Measured properties

[measured] Na6Cs2(OH)2(H2O)5.3Co6P6O24 (P63, cancrinite type): unit cell = a = 12.851 Å, c = 5.047 Å
[measured] CaCu3Ti4O12 (Im-3, cubic perovskite-related): unit cell = a = 7.393 Å
[measured] BaHI (tP6): unit cell = a = 4.83 Å
[measured] Al2.1Cu0.9Gd (R-3m, Ni3Pu type): unit cell = a = 5.515 Å, c = 25.519 Å
[measured] SnS2 (P-3m1, CdI2 type (C6)): unit cell = c = 5.899 Å
[measured] LaMnO3 (orthorhombic, 2% Mn4+): unit cell = a = 5.536 Å, b = 5.726 Å, c = 7.697 Å
[measured] KOsF6 (R-3, powder, rhombohedral): unit cell = a = 7.487 Å, c = 7.487 Å
[measured] NbN (powder, δ (NbN II), hexagonal): unit cell = a = 2.968 Å, c = 5.535 Å
[measured] Ce (Im-3m, δ (bcc), phase stable above 730 C): unit cell = a = 4.11 Å
[measured] MgS (cF8): unit cell = a = 5.19 Å
[measured] Cu2AgPbBi5S10 (cupropavonite): unit cell = a = 13.445 Å, b = 4.023 Å, c = 33.06 Å
[measured] LiCdVF6 (P-31c, LiCaAlF6 type): unit cell = a = 5.131 Å, c = 9.52 Å
[measured] Mn5C2 (monoclinic): unit cell = a = 5.086 Å, b = 4.573 Å, c = 11.66 Å
[measured] Mn4Dy6(SiO4)6(OH)2 (P63/m, apatite): unit cell = a = 9.33 Å, c = 6.68 Å
[measured] PuZn2 (Fd-3m, Cu2Mg type, Pu-rich limit): unit cell = a = 7.76 Å
[measured] Fe (γ (fcc), 1185 K): unit cell = a = 3.633 Å
[measured] LiGa (Fd-3m, NaTl type): unit cell = a = 6.2 Å
[measured] NaSr3Be3B3O9F4 (R3m): unit cell = a = 10.447 Å, c = 8.309 Å
[measured] Cu1.1Fe1.2S2 (putoranite, cubic): unit cell = a = 5.3 Å
[measured] Rb (bcc): unit cell = a = 5.7 Å
[measured] Bi3PrTi3O12 (powder): unit cell = a = 5.407 Å, b = 5.405 Å, c = 32.817 Å
[measured] AuPb2 (I4/mcm, CuAl2 type (C16)): unit cell = a = 7.32 Å, c = 5.65 Å
[measured] Gd5Ba7Cu12O26 (oxygen content 26-δ): unit cell = a = 3.868 Å, b = 3.876 Å, c = 46.507 Å
[measured] Mo6S3Br6 (297 K): unit cell = a = 17.27 Å, b = 6.58 Å, c = 11.9 Å